| formula | breakdown field [MV/cm], measured |
|---|---|
| NaCl (at 690 nm, laser-induced, optical field) | 2.3 |
| Ga0.47In0.53As (F-43m, zincblende, doping dependent, 300 K) | 0.1 |
| GaAs (at 10600 nm, laser-induced, optical field) | 1.4 |
| SiO2 (amorphous, fused quartz, 0.005 cm thick, 293 K) | 6.6 |
| BeO | 0.1 |
| SiO2 (amorphous, film, 3.8 nm thermal oxide on Si, TaN electrode) | 7.8 |
| C (film, diamond, boron-doped CVD layer, Schottky diode in reverse bias) | 3.1 |
| Si3N4 (amorphous, film, gate dielectric, approximate) | 10 |
| KCl (along [100], 300 K) | 0.8 |
| MgO (film, 80 nm MBE film on p-GaN, at 5 mA/cm2) | 1.8 |
| Al1.52Y0.48O3 (film, approximate, solution-processed, annealed at 400 C, 35-40 nm thick) | 4.5 |
| BaTiO3 (polycrystal, 0.2 mm thick) | 0.12 |